As measured, CdSO4 is found to have a standard entropy of 123 J/(mol K). As measured, Rb (Im-3m, bcc, 298.15 K) is found to have a standard entropy of 77 J/(mol K).